Laboratory data

| composition | density [g/cm³], experimental |
|---|---|
| (NH4)2Cr2O7 (298 K) | 2.2 |
| Te2Br (Pnma, X-ray density) | 5.8 |
| TiTe3O8 (Ia-3, winstanleyite, calculated from cell) | 5.6 |
| NH4Al(SeO4)2(H2O)12 (alum) | 1.9 |
| Pb3GeO2(OH)2(SO4)2 (Pnma, itoite, calculated from X-ray cell) | 6.7 |
| Ca2SiO4 (monoclinic) | 3.3 |
| Ca2Mn2(OH)4B4O7(OH)2 (Pbam, roweite) | 2.9 |
| Pb (99.9% chemical lead, 293 K) | 11 |
| SiSn2S4 (monoclinic) | 3.9 |
| W (approximate, 298 K) | 19 |
| ReO2 (orthorhombic, 298 K) | 11 |
| Cu5FeS4 (bornite, mineral, specific gravity) | 5.1 |
| SiO2 (P42/mnm, stishovite, 296 K) | 4.3 |
| HfN (Fm-3m, rocksalt, 298 K) | 14 |
| Mg2MnO2(BO3) (Pbam, fredrikssonite, calculated from X-ray cell) | 3.8 |
| VC (film, fcc) | 5.7 |